Laboratory data

## Y3Fe5O12 (along [100], 150 K)
Measured results
thermal conductivity: 15 W/(m K)

## Sn (373 K)
Measured results
thermal conductivity: 61 W/(m K)

## Zn (high purity, 293 K)
Measured results
thermal conductivity: 112 W/(m K)

## Y2O3 (ceramic, colourless, 99% pure, oxidising atmosphere, 0.5-4% porosity, 773 K)
Measured results
thermal conductivity: 4.1 W/(m K)

## Ta (1500 K)
Measured results
thermal conductivity: 62 W/(m K)

## SiO2 (quartz, natural mineral, along a, 311 K)
Measured results
thermal conductivity: 5.9 W/(m K)

## BeO (ceramic, nominally 99.5% pure, 673 K)
Measured results
thermal conductivity: 84 W/(m K)

## ZrC (ceramic, pressed and sintered, 1673 K)
Measured results
thermal conductivity: 35 W/(m K)

## Y (polycrystal, 1000 K)
Measured results
thermal conductivity: 25 W/(m K)

## BeO (ceramic, 99.9% purity)
Measured results
thermal conductivity: 276 W/(m K)

## ZrC (cubic)
Measured results
thermal conductivity: 20 W/(m K)

## C (Fd-3m, diamond, synthetic, 298 K)
Measured results
thermal conductivity: 3150 W/(m K)

## In (foil)
Measured results
thermal conductivity: 80 W/(m K)

## UB2 (573 K)
Measured results
thermal conductivity: 17 W/(m K)

## W (at STP)
Measured results
thermal conductivity: 178 W/(m K)

## Nb (approximate, at unspecified elevated temperature)
Measured results
thermal conductivity: 69 W/(m K)